Values from experiment

Fe2.72Si0.28O4 (Fd-3m, spinel, tetrahedral site, mixed Fe/Si average, for Fe-O) | lab-measured | bond length 1.84 Å
In2MgS4 (Fd-3m, spinel, for Mg-S) | lab-measured | bond length 2.48 Å
BaF2 (Fm-3m, CaF2 structure, for Ba-F) | lab-measured | bond length 2.672 Å
Ho2Si2O7 (RE Di B, mean over SiO4 tetrahedron, first and second Si sites, for Si-O) | lab-measured | bond length 1.64 Å